Laboratory data

[experimental] Ni (critically evaluated literature value, calorimetric): Debye temperature = 470 K
[experimental] CaF2 (for T near half the Debye temperature, calorimetric): Debye temperature = 470 K
[experimental] ZrSiO4 (I41/amd, zircon, from elastic constants set iii, elastic): Debye temperature = 725 K
[experimental] C24K (calorimetric): Debye temperature = 372.9 K
[experimental] YCo12B6 (fit over 50-250 K, calorimetric): Debye temperature = 580 K
[experimental] Kr (solid): Debye temperature = 73 K
[experimental] MgO (determined at T about half the Debye temperature, calorimetric): Debye temperature = 800 K
[experimental] Tl (low-temperature value): Debye temperature = 78 K
[experimental] Ba8Ga16Si30 (type-I clathrate, diffraction): Debye temperature = 336 K
[experimental] MgB2 (P6/mmm, AlB2 type, calorimetric): Debye temperature = 750 K
[experimental] Al (elastic): Debye temperature = 399 K
[experimental] Ag (from measured elastic constants, elastic): Debye temperature = 216 K
[experimental] Ta (bcc): Debye temperature = 260 K
[experimental] Ni3Al (Leibfried method, elastic): Debye temperature = 438 K
[experimental] Y (P63/mmc, hcp, elastic): Debye temperature = 245 K
[experimental] AgGaTe2 (extrapolated to 0 K): Debye temperature = 182.4 K
[experimental] MnO (derived from measured elastic moduli at T, elastic, 400 K): Debye temperature = 527 K
[experimental] Mg (room temperature fit, calorimetric, 298 K): Debye temperature = 318 K
[experimental] Si (zero-temperature value, extrapolated from 4 K, elastic): Debye temperature = 648.87 K
[experimental] Mg (hcp, 0 K): Debye temperature = 396 K
[experimental] NdB6 (diffraction): Debye temperature = 650 K
[experimental] Al70.5Pd21Re6.5Mn2 (icosahedral quasicrystal, from T^3 coefficient, calorimetric): Debye temperature = 438.8 K
[experimental] Pb (from liquid-helium-range heat capacity, calorimetric): Debye temperature = 105 K
[experimental] NaCl (0 K): Debye temperature = 321 K
[experimental] Ir (zero-temperature value, extrapolated from 4 K, elastic): Debye temperature = 429.62 K
[experimental] W (Im-3m, bcc, 298 K): Debye temperature = 312 K
[experimental] K (bcc, 0 K): Debye temperature = 89.4 K
[experimental] As2O3 (measured at about half the Debye temperature): Debye temperature = 140 K
[experimental] Ti0.6906Nb0.3094 (Im-3m, bcc, beta-annealed and quenched, calorimetric): Debye temperature = 228 K
[experimental] Zn (from elastic data, averaged over directions, elastic, 4 K): Debye temperature = 305 K
[experimental] InSb (F-43m, zincblende, elastic): Debye temperature = 200 K
[experimental] VNi2Al (Fm-3m, Heusler): Debye temperature = 358 K